[measured] Al2O3 (R-3c, at 546.1 nm, ruby, ruby, 0.05 wt% Cr, in the basal plane, 295 K): refractive index = 1.8
[measured] Ca3Al2(SiO4)3 (Ia-3d, at 589 nm, garnet (grossular), pure synthetic): refractive index = 1.7
[measured] TiO2 (at 589 nm, anatase, least principal value): refractive index = 2.5
[measured] HgGa2S4 (at 632.8 nm, in the basal plane, 298 K): refractive index = 2.6